Reported measurements

## TiO2 (P42/mnm, rutile, direct forbidden edge, 298 K)
Experimental results
pressure slope of the gap: 11.7 meV/GPa

## Ge (hydrostatic pressure)
Experimental results
pressure slope of the gap: 50 meV/GPa